Measured properties

Researchers measured TiC (average value) and found that its linear thermal expansion coefficient is 7.4 10⁻⁶/K.

When Mg0.8Fe0.2SiO3 (bronzite, along a, 298 to 1273 K) is measured, the linear thermal expansion coefficient is 16.4 10⁻⁶/K.

Researchers measured Yb0.2Cr1.8(MoO4)3 (orthorhombic Sc2(WO4)3 type, along c, 523 to 1073 K) and found that its linear thermal expansion coefficient is -0.551 10⁻⁶/K.

Researchers measured Si3N4 (ceramic, typical sintered ceramic, 298 to 1273 K) and found that its linear thermal expansion coefficient is 3.3 10⁻⁶/K.

When I (averaged over directions, 100 K) is measured, the linear thermal expansion coefficient is 70 10⁻⁶/K.

Researchers measured SiC (hexagonal, along c, 300 to 350 K) and found that its linear thermal expansion coefficient is 3.2 10⁻⁶/K.

Researchers measured HfMo2O8 (trigonal, along c, 298 to 973 K) and found that its linear thermal expansion coefficient is 53.1 10⁻⁶/K.

Researchers measured SiO2 (amorphous, fused silica) and found that its linear thermal expansion coefficient is 0.41 10⁻⁶/K.

Researchers measured LiNbO3 (linear term of polynomial fit, 25 C reference, along a, 298 K) and found that its linear thermal expansion coefficient is 14.4 10⁻⁶/K.

When Pu (α, 293 K) is measured, the linear thermal expansion coefficient is 50 10⁻⁶/K.

Researchers measured BaZr0.75Y0.25O3 (perovskite, oxygen-deficient (O3-delta), dry Ar, 303 to 1273 K) and found that its linear thermal expansion coefficient is 10.2 10⁻⁶/K.

Researchers measured Cs2CuCl3Br (powder, along c, 275 K) and found that its linear thermal expansion coefficient is 41.2 10⁻⁶/K.

When ZnS (cubic) is measured, the linear thermal expansion coefficient is 6.7 10⁻⁶/K.

When SiC (ceramic, sintered, density 3.15 g/cm3, 293 to 1273 K) is measured, the linear thermal expansion coefficient is 4.7 10⁻⁶/K.

Researchers measured Cd and found that its linear thermal expansion coefficient is 29.88 10⁻⁶/K.

Researchers measured Bi (rhombohedral) and found that its linear thermal expansion coefficient is 13.45 10⁻⁶/K.

When C (P63/mmc, graphite, along a, 300 K) is measured, the linear thermal expansion coefficient is -1 10⁻⁶/K.

When Be2SiO4 (R-3, phenacite, in the basal plane, 313 K) is measured, the linear thermal expansion coefficient is 2.99 10⁻⁶/K.

When CrB (orthorhombic) is measured, the linear thermal expansion coefficient is 9.5 10⁻⁶/K.

Researchers measured Fe (Fm-3m, austenite, austenite phase of carbon steel, 0% C row) and found that its linear thermal expansion coefficient is 23 10⁻⁶/K.

Researchers measured SrF2 (80 K) and found that its linear thermal expansion coefficient is 6 10⁻⁶/K.

Researchers measured KY3F10 (Fm-3m, cubic, 300 K) and found that its linear thermal expansion coefficient is 14.5 10⁻⁶/K.

When CaF2 (Kodak Irtran 3) is measured, the linear thermal expansion coefficient is 18.9 10⁻⁶/K.

When Cu (523 to 648 K) is measured, the linear thermal expansion coefficient is 18.6 10⁻⁶/K.

When NaH (300 to 673 K) is measured, the linear thermal expansion coefficient is 64 10⁻⁶/K.

When SmCrO3 (perovskite, mean, room temperature to 900 C, 298 to 1173 K) is measured, the linear thermal expansion coefficient is 8.6 10⁻⁶/K.

Researchers measured Hf (P63/mmc, hcp, 293 to 373 K) and found that its linear thermal expansion coefficient is 6.6 10⁻⁶/K.

When CoFe2O4 is measured, the linear thermal expansion coefficient is 10 10⁻⁶/K.

When MgSiO3 (R-3, ilmenite, along a, 298 to 876 K) is measured, the linear thermal expansion coefficient is 7.1 10⁻⁶/K.

When H2O (ice I, along c, 253 to 263 K) is measured, the linear thermal expansion coefficient is 63 10⁻⁶/K.

Researchers measured Cu (polycrystal, commercially pure C1100, 293 to 373 K) and found that its linear thermal expansion coefficient is 17 10⁻⁶/K.

Researchers measured LiI (273 to 350 K) and found that its linear thermal expansion coefficient is 56 10⁻⁶/K.